compound, source, Néel temperature [K]
EuMnO3, measured, 45
TbNiAl (two of three Tb sites order; second transition at 23 K), measured, 47